By experiment, one obtains for CeRhSi3 (I4mm, BaNiSn3 type) a Curie-Weiss temperature of -128 K.
Measurements on K2VF5 yield a Curie-Weiss temperature of -75 K.
By experiment, one obtains for MnF2 (P42/mnm, rutile) a Curie-Weiss temperature of -97 K.
Measurements on Mg0.94Cr2O3.94 (fit 150-300 K) yield a Curie-Weiss temperature of -396 K.